[measured] Ni0.473Co0.527Cl2(H2O)6: Néel temperature = 3.1 K
[measured] Pr0.667Ca0.333MnO3 (Pnma, orthorhombic, approximate, CE-type order): Néel temperature = 150 K
[measured] NiS2 (TN1, onset of M1 order, fewest Ni vacancies): Néel temperature = 38 K
[measured] Fe0.25NbS2: Néel temperature = 138 K